{"formula": "AgFe2S3 (at 546 nm, argentopyrite, R2, maximum reflectance direction, in air)", "source": "measured", "reflectance [%]": 34.3}
{"formula": "Pb2As2S5 (P21/m, at 400 nm, dufrenoysite, R2, higher of two polarisations)", "source": "measured", "reflectance [%]": 42.1}
{"formula": "Pb5Sb4S11 (boulangerite, white light (3050 K source), relative to pyrite 54.5%, mean over orientations, 298 K)", "source": "measured", "reflectance [%]": 40.6}
{"formula": "Au (at 600 nm)", "source": "measured", "reflectance [%]": 92.9}
{"formula": "V7S8 (P3221, at 640 nm, eliopoulosite, extraordinary ray Re' of polished grain, not exactly along c; natural mineral with minor Ni, Fe, Co, Mo)", "source": "measured", "reflectance [%]": 43.8}
{"formula": "FeS2 (Pa-3, at 620 nm, pyrite, specimen a)", "source": "measured", "reflectance [%]": 55.2}
{"formula": "ZnS (F-43m, at 420 nm, sphalerite)", "source": "measured", "reflectance [%]": 18}
{"formula": "PbS (galena, visible light, rounded comparison standard)", "source": "measured", "reflectance [%]": 43}
{"formula": "Rh (at 550 nm)", "source": "measured", "reflectance [%]": 79}
{"formula": "Cu9S5 (digenite, visible light)", "source": "measured", "reflectance [%]": 22}
{"formula": "Ni (at 1030 nm)", "source": "measured", "reflectance [%]": 72}
{"formula": "RhNiAs (P4/nmm, at 470 nm, zaccariniite, Cu2Sb type, R2, natural grain)", "source": "measured", "reflectance [%]": 52.6}
{"formula": "Pb9As4S15 (R3m, at 400 nm, gratonite, R1, polished section)", "source": "measured", "reflectance [%]": 36.9}
{"formula": "NiS2 (Pa-3, at 640 nm, vaesite)", "source": "measured", "reflectance [%]": 32}
{"formula": "MnGaGe (film, at 632.8 nm)", "source": "measured", "reflectance [%]": 47}
{"formula": "Ag (film, at 650 nm, chemically deposited)", "source": "measured", "reflectance [%]": 93.5}
{"formula": "Ag3SbS3 (at 420 nm, pyrargyrite, maximum)", "source": "measured", "reflectance [%]": 41}
{"formula": "Ti (at 400 nm, electron-beam melted, polished, rms roughness 0.18 um, 298 K)", "source": "measured", "reflectance [%]": 34.7}
{"formula": "Cu2FeSnS4 (stannite, visible light)", "source": "measured", "reflectance [%]": 28}
{"formula": "Ag2FeSnS4 (I-42m, at 640 nm, hocartite, R2 polarisation; natural, some Zn on Fe site)", "source": "measured", "reflectance [%]": 25.2}
{"formula": "CoSbS (Pbca, at 700 nm, paracostibite, R1, natural mineral)", "source": "measured", "reflectance [%]": 50.5}
{"formula": "Ag (film, at 1500 nm, fresh vacuum-deposited surface)", "source": "measured", "reflectance [%]": 98.9}
{"formula": "Ag2S (P21/c, at 400 nm, acanthite, in air, unpolarised, mean over natural polished samples)", "source": "measured", "reflectance [%]": 29.3}
{"formula": "Rh (film, at 600 nm, freshly evaporated)", "source": "measured", "reflectance [%]": 79.7}